{"formula": "GaAs", "source": "lab-measured", "Young's modulus [GPa]": 118}
{"formula": "Ti (P63/mmc, hcp)", "source": "lab-measured", "Young's modulus [GPa]": 113.4}
{"formula": "Al2O3", "source": "lab-measured", "Young's modulus [GPa]": 415}
{"formula": "VB2 (hexagonal)", "source": "lab-measured", "Young's modulus [GPa]": 510}
{"formula": "Sr", "source": "lab-measured", "Young's modulus [GPa]": 15.7}
{"formula": "Ti2AlN (ceramic, field-assisted sintered 0.5 h at 1400C, high phase purity, 298 K)", "source": "lab-measured", "Young's modulus [GPa]": 254}
{"formula": "BN (ceramic, α, hot-pressed, along parallel to hot-pressing direction, 298 K)", "source": "lab-measured", "Young's modulus [GPa]": 84.83}
{"formula": "Al2O3 (fiber, along fiber axis)", "source": "lab-measured", "Young's modulus [GPa]": 380}